{"formula": "Zn2P2O7 (C2/c, α, shortest at P(A) site, terminal oxygen, for P-O)", "source": "lab-measured", "bond length [Å]": 1.512}
{"formula": "RbCl (Fm-3m, NaCl structure, half the experimental lattice constant, for Rb-Cl)", "source": "lab-measured", "bond length [Å]": 3.29}
{"formula": "Ca(H2PO2)2 (for P-H)", "source": "lab-measured", "bond length [Å]": 1.39}
{"formula": "Zn (hcp, for Zn-Zn)", "source": "lab-measured", "bond length [Å]": 2.65}
{"formula": "MgAl3BSiO9 (Pnma, grandidierite, mean over AlO5 polyhedron, for Al-O, 873 K)", "source": "lab-measured", "bond length [Å]": 1.8604}
{"formula": "BiI3 (R-3, D0_5, for Bi-I)", "source": "lab-measured", "bond length [Å]": 3.045}
{"formula": "MnSe (F-43m, beta, zincblende, for Mn-Se)", "source": "lab-measured", "bond length [Å]": 2.54}
{"formula": "TiO2 (I41/amd, anatase, equatorial bonds, for Ti-O)", "source": "lab-measured", "bond length [Å]": 1.934}
{"formula": "Bi2Mo3O12 (powder, ordered defect scheelite, Mo(2)-O(1) bond, for Mo-O)", "source": "lab-measured", "bond length [Å]": 1.65}
{"formula": "(NH4)3Ta2NI10 (I4/mmm, for Ta-N)", "source": "lab-measured", "bond length [Å]": 1.85}
{"formula": "LuVO4 (I41/amd, zircon type, shorter of two sets of four M-O distances, for Lu-O)", "source": "lab-measured", "bond length [Å]": 2.24}
{"formula": "Rh17S15 (Pm-3m, miassite, shortest Rh-Rh distance, 3d-6e sites, for Rh-Rh)", "source": "lab-measured", "bond length [Å]": 2.58}
{"formula": "IrTe (P63/mmc, NiAs type, for Ir-Te)", "source": "lab-measured", "bond length [Å]": 2.643}
{"formula": "Fe (α, bcc, for Fe-Fe, 293 K)", "source": "lab-measured", "bond length [Å]": 2.48}
{"formula": "CaMg2Sb2 (P-3m1, Al2CaSi2 type, for Mg-Sb)", "source": "lab-measured", "bond length [Å]": 2.85}
{"formula": "PrO2 (CaF2 type, for Pr-O)", "source": "lab-measured", "bond length [Å]": 2.32}
{"formula": "Ag2O (for Ag-O)", "source": "lab-measured", "bond length [Å]": 2.06}
{"formula": "K2Pt(CN)4Br0.30(H2O)3 (Pt-Pt spacing along chain, for Pt-Pt)", "source": "lab-measured", "bond length [Å]": 2.887}
{"formula": "BNS2Cl6 (P21/c, longest of four in BCl4 anion, for B-Cl)", "source": "lab-measured", "bond length [Å]": 1.856}
{"formula": "Cr(NH3)6CuCl5 (for Cr-N)", "source": "lab-measured", "bond length [Å]": 2.0644}
{"formula": "SrBr2 (distorted fluorite, for Sr-Br)", "source": "lab-measured", "bond length [Å]": 3.17}
{"formula": "LaBi (Fm-3m, NaCl type (B1), for La-Bi)", "source": "lab-measured", "bond length [Å]": 3.28}
{"formula": "AsOCl3 (equatorial, dimer in solid, for As-Cl)", "source": "lab-measured", "bond length [Å]": 2.11}
{"formula": "Ni (Fm-3m, fcc, for Ni-Ni)", "source": "lab-measured", "bond length [Å]": 2.486}